{"formula": "Eu2Er1Ga0.7Fe4.3O12 (Ia-3d, garnet)", "source": "experimental", "saturation magnetisation [T]": 0.0248}
{"formula": "FePd (P4/mmm, film, L1_0, approximate, nearly constant across Fe(Pd,Pt) series, order degree about 0.8)", "source": "experimental", "saturation magnetisation [T]": 1.508}
{"formula": "Ga0.92Mn0.08As (cubic, 0 K)", "source": "experimental", "saturation magnetisation [T]": 0.07}
{"formula": "Ni0.692Co0.074Fe0.234 (annealed, nominal composition)", "source": "experimental", "saturation magnetisation [T]": 1.2}
{"formula": "MgFe2O4 (Fd-3m, ceramic, spinel, slowly cooled (annealed), extrapolated to 0 K, 0 K)", "source": "experimental", "saturation magnetisation [T]": 0.1755}
{"formula": "Cu0.3Ni0.7 (film, 23.4 nm thick film, at 4.5 kOe, 150 K)", "source": "experimental", "saturation magnetisation [T]": 0.17}
{"formula": "Mn1.4Fe1.6O4 (195 K)", "source": "experimental", "saturation magnetisation [T]": 0.437}
{"formula": "Fe56Co7Ni7Zr10B20 (amorphous, bulk metallic glass, annealed 300 s at 800 K)", "source": "experimental", "saturation magnetisation [T]": 0.96}
{"formula": "ErFeO3 (orthoferrite (perovskite), weak net moment of canted antiferromagnet, 298 K)", "source": "experimental", "saturation magnetisation [T]": 0.00817}
{"formula": "Y2.04Bi0.96Fe5O12 (film)", "source": "experimental", "saturation magnetisation [T]": 0.199}
{"formula": "BaFe12O19 (M-type, 293 K)", "source": "experimental", "saturation magnetisation [T]": 0.478}
{"formula": "Fe72Si28 (amorphous, film)", "source": "experimental", "saturation magnetisation [T]": 1.2}
{"formula": "Fe3O4 (0 K)", "source": "experimental", "saturation magnetisation [T]": 0.64}
{"formula": "FeOOH (goethite, weak moment from uncompensated spins at vacancies)", "source": "experimental", "saturation magnetisation [T]": 0.0025}
{"formula": "Y3Fe5O12 (film, sputtered and annealed 180-220 nm film, probably at room temperature)", "source": "experimental", "saturation magnetisation [T]": 0.1}
{"formula": "EuO (low temperature, T to 0 K)", "source": "experimental", "saturation magnetisation [T]": 2.4}